Values from experiment

Experiments find that Al (mean value) has a linear thermal expansion coefficient of 24 10⁻⁶/K.

Experiments find that ZnO (P63mc, powder, wurtzite, along a, 298 K) has a linear thermal expansion coefficient of 6.1 10⁻⁶/K.

Experiments find that CaMg0.93Fe0.07SiO4 (monticellite, Pbnm setting, along c, 298 to 1068 K) has a linear thermal expansion coefficient of 11 10⁻⁶/K.

Experiment gives LiAlO2 (298 to 773 K) a linear thermal expansion coefficient of 12 10⁻⁶/K.

Experiment gives Pd (273 to 373 K) a linear thermal expansion coefficient of 12 10⁻⁶/K.

Experiment gives Zr5Si4 (approximate, read from graph, 473 to 1273 K) a linear thermal expansion coefficient of 10 10⁻⁶/K.

Experiments find that FeTe2 (along b, 600 K) has a linear thermal expansion coefficient of 58 10⁻⁶/K.

Experiment gives Os (in the basal plane, 600 K) a linear thermal expansion coefficient of 4.8 10⁻⁶/K.

Experiment gives ZrO2 (monoclinic, 298 to 1323 K) a linear thermal expansion coefficient of 7.7 10⁻⁶/K.

Experiments find that Mg (along a, 200 K) has a linear thermal expansion coefficient of 23 10⁻⁶/K.

Experiment gives Ca12Mg6Fe2Al2Si24O72 (augite, natural mineral, perpendicular to b and c, from principal values, along a*, 298 K) a linear thermal expansion coefficient of 4.4 10⁻⁶/K.

Experiment gives LiTaO3 (Y axis, linear term of polynomial fit, 25 C reference, in the basal plane, 298 K) a linear thermal expansion coefficient of 15 10⁻⁶/K.

Experiments find that YC2 (I4/mmm, polycrystal, CaC2 type, 373 to 1173 K) has a linear thermal expansion coefficient of 9.2 10⁻⁶/K.

Experiments find that Ti (commercial purity, 293 to 573 K) has a linear thermal expansion coefficient of 9.1 10⁻⁶/K.

Experiments find that CaF2 (polycrystal, hot forged, 300 K) has a linear thermal expansion coefficient of 19 10⁻⁶/K.

Experiments find that MgO (Fm-3m, periclase, 293 to 1273 K) has a linear thermal expansion coefficient of 14 10⁻⁶/K.

Experiment gives (Mo0.76Nb0.24)5Si3 (I4/mcm, powder, W5Si3 type, along c, 293 to 773 K) a linear thermal expansion coefficient of 9.8 10⁻⁶/K.

Experiment gives V a linear thermal expansion coefficient of 10 10⁻⁶/K.

Experiments find that Si3N4 (ceramic, mean value) has a linear thermal expansion coefficient of 2.7 10⁻⁶/K.

Experiment gives SiO2 (film) a linear thermal expansion coefficient of 0.5 10⁻⁶/K.

Experiments find that Si3N4 (ceramic, with 6% CeO2 additive, 711 to 994 K) has a linear thermal expansion coefficient of 3.6 10⁻⁶/K.

Experiments find that Mo (approximate mean, up to 1700 C) has a linear thermal expansion coefficient of 6.6 10⁻⁶/K.

Experiment gives SiC (ceramic, alpha, sintered, >98 wt% SiC, bulk density 3.14-3.18 g/cm3, 973 to 2273 K) a linear thermal expansion coefficient of 5.3 10⁻⁶/K.

Experiments find that LiAlSiO4 (β-eucryptite, heat treated, along a) has a linear thermal expansion coefficient of 6.9 10⁻⁶/K.

Experiment gives Cr (10 K) a linear thermal expansion coefficient of 0.035 10⁻⁶/K.

Experiment gives LiNbO3 (mean linear coefficient, 273 to 673 K) a linear thermal expansion coefficient of 10 10⁻⁶/K.

Experiment gives Al2O3 (R-3c, ceramic, corundum, 99.9% purity, 313 to 1073 K) a linear thermal expansion coefficient of 8 10⁻⁶/K.

Experiment gives ZrB2 (along a) a linear thermal expansion coefficient of 6.7 10⁻⁶/K.

Experiments find that UO2 (sample density 9.9 g/cm3, 1073 to 1533 K) has a linear thermal expansion coefficient of 13 10⁻⁶/K.

Experiments find that Tl (313 K) has a linear thermal expansion coefficient of 30 10⁻⁶/K.

Experiment gives Al6Si2O13 (mullite, in the basal plane) a linear thermal expansion coefficient of 4.5 10⁻⁶/K.

Experiment gives MoSi2 a linear thermal expansion coefficient of 7 10⁻⁶/K.